Se (crystalline, 0.2 wt% Te impurity, 296.5 K) was studied experimentally, and its heat capacity equals 24.9 J/(mol K).
As measured, ZnS (294 K) is found to have a heat capacity of 46.8 J/(mol K).
CaMg(CO3)2 (R-3, dolomite, mean over 32-212 F, 273 to 373 K) was studied experimentally, and its heat capacity equals 171 J/(mol K).
Cr (293 K) was studied experimentally, and its heat capacity equals 23.1 J/(mol K).